Q: What transition pressure has been measured for TlNO3 (II, to phase III, 422.3 K)?
A: 1.1768 GPa.

Q: What transition pressure has been measured for MnO (B1, approximate, to distorted B1 structure, on compression, 298 K)?
A: 40 GPa.

Q: What transition pressure has been measured for H2S (molecular solid, molecular dissociation)?
A: 44 GPa.

Q: What transition pressure has been measured for O (δ, to ε phase)?
A: 9.9 GPa.

Task: give the experimental result for Fe (to nonmagnetic form).
Answer: transition pressure 10 GPa

Task: give the experimental result for AlN (P63mc, ceramic, wurtzite, to NaCl structure (inferred by analogy), under shock loading).
Answer: transition pressure 21 GPa

Task: give the experimental result for Cr2Ge2Te6 (R-3, isostructural, layered to non-layered, approximate, 298 K).
Answer: transition pressure 14 GPa

Task: give the experimental result for As (R-3m, α (α-As type, hR2), to β, α-Po type (cP1)).
Answer: transition pressure 25 GPa